Experimental results

Experiment gives Si (single acceptor, for vacancy-P pair) a defect level below the conduction band of 0.43 eV. Experiments find that Si (donor, interstitial Cr, n-type, for Cr) has a defect level below the conduction band of 0.23 eV. Experiments find that GaP (donor, for Te, 4 K) has a defect level below the conduction band of 0.0875 eV. Experiments find that Si (acceptor, for vacancy-oxygen complex (A centre)) has a defect level below the conduction band of 0.18 eV. Experiments find that SiC (6H, donor, activation energy, for N) has a defect level below the conduction band of 0.095 eV. Experiments find that Si (donor, optical ionization energy, for As) has a defect level below the conduction band of 0.0533 eV. Experiments find that ZnSe (film, for Se vacancy) has a defect level below the conduction band of 0.3 eV. Experiment gives GaAs (deep acceptor, Ga site, for Cr) a defect level below the conduction band of 0.75 eV. Experiments find that Ge (acceptor, -/2-, substitutional, uncorrected for capture activation, for Ag) has a defect level below the conduction band of 0.302 eV. Experiment gives GaAs (EL2 midgap electron trap, attributed to As on Ga site, donor, for As antisite) a defect level below the conduction band of 0.75 eV. Experiments find that SiC (film, 4H, donor, cubic site, sublimation-grown film, net doping 2e17 cm-3, for N) has a defect level below the conduction band of 0.08 eV. Experiments find that SiC (6H, double acceptor, irradiated n-type, tentative assignment, for divacancy) has a defect level below the conduction band of 1.1 eV. Experiments find that ZnO (wurtzite, donor, for Zn interstitial) has a defect level below the conduction band of 0.05 eV. Experiments find that Si (for S) has a defect level below the conduction band of 0.3 eV. Experiment gives Si (electron trap in n-type Si, tentative assignment to gold, for Au) a defect level below the conduction band of 0.54 eV. Experiments find that Si (acceptor, for Ag) has a defect level below the conduction band of 0.593 eV.